## SnCl2 (orthorhombic)
Lab-measured results
unit cell: a = 7.793 Å, b = 4.43 Å, c = 9.207 Å

## NdCr2Al20 (Fd-3m, CeCr2Al20 type)
Lab-measured results
unit cell: a = 14.51 Å

## RbU2(PO4)3 (R-3c, powder, NZP type (β), rhombohedral)
Lab-measured results
unit cell: a = 9.059 Å, c = 25.6 Å

## CaAl4 (I4/mmm, D1_3)
Lab-measured results
unit cell: a = 4.35 Å, c = 11.07 Å

## Fe0.3Mg0.7O (Fm-3m, rock-salt, Fe3+ 0.008 per formula unit)
Lab-measured results
unit cell: a = 4.249 Å

## Na2Y2TeB2O10
Lab-measured results
unit cell: a = 6.307 Å, b = 9.928 Å, c = 6.722 Å

## Pd0.9798C0.0202 (carbon in solid solution)
Lab-measured results
unit cell: a = 3.903 Å

## TaTe4 (P4cc, tetragonal, subcell; true cell has doubled a)
Lab-measured results
unit cell: a = 6.513 Å

## PbHfO3 (orthorhombic)
Lab-measured results
unit cell: a = 5.84 Å, b = 11.705 Å, c = 8.175 Å

## NiFe2O4 (Fd-3m, spinel, 298 K)
Lab-measured results
unit cell: a = 8.34 Å

## CaSO4(H2O)2 (gypsum, I2/a cell)
Lab-measured results
unit cell: b = 15.202 Å

## Sb (R-3m, A7 rhombohedral (hexagonal axes))
Lab-measured results
unit cell: a = 4.301 Å, c = 11.26 Å